Experimental results

formula, source, formation enthalpy [kJ/mol]
"TiO2 (P42/mnm, rutile, 298 K)", experimental, -942
LiAlH4, experimental, -117
"Na2SO3(H2O)7 (monoclinic, 298 K)", experimental, -3150
HPO3 (amorphous), experimental, -977
ZrSi (298 K), experimental, -155
Fe2O3 (heated to 1000 C), experimental, -820
KClO4 (298 K), experimental, -433
Sr(OH)2 (298 K), experimental, -959